Measured properties

NaCa3(UO2)(SO4)(CO3)3F(H2O)10 (Cmmm, schroeckingerite) | measured | density 2.55 g/cm³
Au0.333Ag0.667 | measured | density 13.432 g/cm³
Np2S3 | measured | density 8.8 g/cm³
Yb3Al5O12 (Ia-3d, garnet) | measured | density 6.62 g/cm³